Measured properties

## RbF (from elastic constants, elastic)
Measured results
Debye temperature: 224 K

## Mo0.7Re0.3 (β (bcc), calorimetric)
Measured results
Debye temperature: 395 K

## W (calorimetric)
Measured results
Debye temperature: 388 K

## KCl (from specific heat at T near half the Debye temperature, calorimetric)
Measured results
Debye temperature: 230 K

## Fe0.9943Mo0.0057 (minor C, Si, Mn, 0.27% Ni impurities, elastic, 298 K)
Measured results
Debye temperature: 464 K

## PbTe (from fit to thermal expansion of cell volume, diffraction)
Measured results
Debye temperature: 135 K

## LaTe (Fm-3m, NaCl type, from specific heat at helium temperatures, calorimetric)
Measured results
Debye temperature: 175 K

## Na (limit as T approaches 0 K)
Measured results
Debye temperature: 158 K

## Zn (from heat capacity near half the Debye temperature, calorimetric)
Measured results
Debye temperature: 250 K

## Cu (from low-temperature T^3 heat capacity, calorimetric)
Measured results
Debye temperature: 344 K

## Na (Im-3m, bcc)
Measured results
Debye temperature: 172 K

## Ta (Im-3m, bcc)
Measured results
Debye temperature: 226 K

## La (low temperature, calorimetric)
Measured results
Debye temperature: 132 K

## MnS (divalent-ion scattering factors, diffraction)
Measured results
Debye temperature: 299 K

## S (β, 0 K)
Measured results
Debye temperature: 200 K

## Be (calorimetric)
Measured results
Debye temperature: 1480 K

## Cr
Measured results
Debye temperature: 610 K

## CaMnBi2 (P4/nmm, powder, from Debye fit of unit-cell volume versus temperature, 5-295 K, diffraction)
Measured results
Debye temperature: 279 K

## Pu (calorimetric, 0 K)
Measured results
Debye temperature: 171 K

## SrO (Fm-3m, rock salt, from very high temperature heat capacity, calorimetric)
Measured results
Debye temperature: 446 K

## Ag (fcc, at T near the Debye temperature, diffraction)
Measured results
Debye temperature: 191 K

## Se (effective value at T near half the Debye temperature, calorimetric)
Measured results
Debye temperature: 150 K

## Kr (solid, from low-temperature T^3 limit, calorimetric)
Measured results
Debye temperature: 72 K

## GaP (F-43m, zincblende)
Measured results
Debye temperature: 450 K

## Cr (cubic, elastic, 0 K)
Measured results
Debye temperature: 590 K

## Eu (low-temperature value)
Measured results
Debye temperature: 107 K

## Mo (limit at 0 K, calorimetric)
Measured results
Debye temperature: 470 K

## RbCl (Fm-3m, NaCl structure, near 0 K, calorimetric, 0 K)
Measured results
Debye temperature: 165 K

## Tl (295 K)
Measured results
Debye temperature: 94 K

## Ge (Fd-3m, diamond, calorimetric, 100 K)
Measured results
Debye temperature: 367 K

## Ag (fit over the temperature range, calorimetric, 35 to 873 K)
Measured results
Debye temperature: 215 K

## Fe0.65Ni0.35 (calorimetric, 293 K)
Measured results
Debye temperature: 400 K